Going from MoTe2 to CuTe2Cl, the bandgap rises from 1.0 eV to 1.2 eV.